compound & method & formation enthalpy [kcal/mol] \\
\hline
SnCl2 (298 K) & experiment & -84 \\